Experimental results

| formula | Debye temperature [K], measured |
|---|---|
| MgAl2O4 (elastic, 500 K) | 854 |
| YB12 (Fm-3m, cubic, approximate) | 1040 |
| NaI (Fm-3m, rock salt, from Hill average velocities, elastic, 300 K) | 161.5 |
| ZrV2 (calorimetric) | 219 |